The conduction band of SrTi(PO4)2 lies around 3.6 eV above its valence band. Another example is yttrium phosphide, with a bandgap of 1.0 eV.